Experimental results

formula, source, hyperfine field [kOe]
"Sr2Fe1.04Ru0.96O6 (Pnma, polycrystal, Fe4+ minor subspectrum, wide distribution, for Fe, 4.2 K)", experimental, 314
"Fe2MnSi (A,C site, first of two resolved fields, for Fe, 77 K)", experimental, 70
"CuCr2Te4 (Fd-3m, spinel, extrapolated to 0 K, for Cu, 0 K)", experimental, 39.9
"Ni (at 61Ni, for Ni, 4.2 K)", experimental, 77
"Fe3O4 (higher-field of two non-identical sites, for Fe)", experimental, 507
"FeCl3(H2O)6 (magnetically ordered state, not saturated (ordering at 1.46 K), for Fe, 1.16 K)", experimental, 396
"Sr2Fe1.04Ru0.96O6 (Pnma, polycrystal, dilute Sn probe, average of very wide distribution, for Sn, 4.2 K)", experimental, 115
"NiFe0.5Cr1.5O4 (polycrystal, spinel, octahedral B site, average field, annealed at 600 C, for Ni)", experimental, 49
"Fe (dilute implanted 133Xe impurity, substitutional site with no vacancy, for Cs)", experimental, 276
"Fe (at dilute Os impurity in iron host, for Os)", experimental, 1130
"Fe80Co20 (bcc, crystalline phase in crystallized Metglas 2605 CO, about 20% Co, for Fe, 4.2 K)", experimental, 371
"Fe (dilute implanted Xe impurity, low-field site, radiation-damaged, for Xe, 4.2 K)", experimental, 300
"Sm0.9Zr0.1Fe10Si2 (I4/mmm, ThMn12 type, average over Fe sites, nominal composition, for Fe, 298 K)", experimental, 246
"Ni0.9941Co0.0059 (powder, for Co, 298 K)", experimental, 111
"Fe2O3 (R-3c, powder, hematite, for Fe, 298 K)", experimental, 517
"GdCl (for Gd, 4.2 K)", experimental, 211
"Fe2O3 (powder, product of iron oxalate decomposed at 500 °C, for Fe)", experimental, 490
"Fe3O4 (magnetite, sextet with isomer shift 0.31 mm/s; mineral in coal, for Fe, 298 K)", experimental, 495
"Fe3C (film, for Fe, 298 K)", experimental, 210
"FeOOH (akaganeite (β), third of three subspectra, for Fe, 4 K)", experimental, 473
"Fe2B (phase in crystallised Fe72Ni4Mo6B16Si2 glass, for Fe, 298 K)", experimental, 235
"CoAl0.1Fe1.9O4 (Fd-3m, spinel, tetrahedral A site, for Fe, 4.2 K)", experimental, 513
"Mn2Sb (for Sb, 0 K)", experimental, 253
"Fe3(PO4)2(H2O)8 (vivianite, Fe(2) site, for Fe, 5 K)", experimental, 135
"Mn1.98Fe0.02Sb (same for all x <= 0.02, below spin-flop transition, for Fe, 80 K)", experimental, 49.6
"Gd2Ni17 (second of two components, for Gd, 4.2 K)", experimental, 115
"HgCr2Se4 (Fd-3m, polycrystal, spinel, isotropic part, for Cr, 4.2 K)", experimental, 197.4
"Ni (at impurity nucleus in host metal, for Co, 295 K)", experimental, 110.5
"Fe0.95C0.05 (martensite, Fe nearest neighbour to octahedral C, for Fe)", experimental, 269
"Fe (natural iron, calibration standard, for Fe)", experimental, 333
"Fe3C (cementite, for Fe, 298 K)", experimental, 208
"BiFeO3 (ceramic, rhombohedral, sextet 2, spin-modulated structure, for Fe, 298 K)", experimental, 491.53